Experimental results

GaAs (F-43m, zinc blende, light holes, 300 K) was studied experimentally, and its hole mass equals 0.082 m_e.
Si (light holes, 4.2 K) was studied experimentally, and its hole mass equals 0.153 m_e.
PbTe (L valleys, band curvature mass, longitudinal, 298 K) was studied experimentally, and its hole mass equals 0.27 m_e.
As measured, GaAs (density-of-states, 300 K) is found to have a hole mass of 0.53 m_e.
As measured, GaAs (split-off) is found to have a hole mass of 0.154 m_e.
CdTe (heavy hole, along [110], 1.5 K) was studied experimentally, and its hole mass equals 0.81 m_e.
As measured, Ge (approximate scalar mass, heavy holes) is found to have a hole mass of 0.3 m_e.
HgSe (F-43m, zincblende, along [100], heavy holes) was studied experimentally, and its hole mass equals 0.78 m_e.